Pb2P2S6 (congruent) was studied experimentally, and its melting point equals 920 °C. Mg2TiO4 (Fd-3m, spinel) was studied experimentally, and its melting point equals 1730 °C. Nb2N was studied experimentally, and its melting point equals 2400 °C. As measured, LiAl5O8 is found to have a melting point of 1975 °C. As measured, ZrC is found to have a melting point of 3445 °C. As measured, Li4SiS4 (incongruent) is found to have a melting point of 710 °C. Ti3In4 (incongruent, peritectic) was studied experimentally, and its melting point equals 796 °C. As measured, InP is found to have a melting point of 1055 °C. B (crystalline boron) was studied experimentally, and its melting point equals 2050 °C. As measured, Gd2GeSe5 is found to have a melting point of 1090 °C. (NH2OH)(HNO3) (solid) was studied experimentally, and its melting point equals 48 °C. Al2O3 (hexagonal) was studied experimentally, and its melting point equals 2030 °C.